Measured properties

compound	core-level binding energy (lab-measured) [eV]
BiOBr (powder, 4f5/2, nanosheet powder, for Bi, 298 K)	164.62
SnO2 (film, 3d3/2, for Sn)	495.22
La (4d5/2, for La)	103
Gd2O3 (5p, for Gd)	21
Ce2(SO4)3(H2O)8 (3d3/2, relative to vacuum level, for Ce)	909.9
Sn (3s, for Sn)	884.6
TiO2 (Ti 2p3/2, for Ti)	458.8
Mo2N (3d5/2, for Mo)	228.2
Tb4O7 (3d5/2, for Tb)	1244.1
MoS2 (3d3/2, referenced to adventitious C 1s 285.0 eV, for Mo)	232.8
Au (4p3/2, for Au)	546
B (powder, 1s, C 1s at 284 eV, for B)	186.8
K (3s, for K)	34
W (4d3/2, for W)	255.2
Co3O4 (2p3/2, for Co)	780
Cu2O (film, 2p1/2, C 1s at 284.8 eV, for Cu)	952.5
NaI (1s, for Na)	1072.9
Rh (4s, for Rh)	81
Ni (Ni 2p3/2, for Ni)	853.1
MgHPO4 (O 1s, for O)	531.8
Yb (3d3/2, for Yb)	1576
Ga (L2 (2p1/2), for Ga)	1143
Nd (5s1/2, for Nd)	38
In (N1 (4s), for In)	122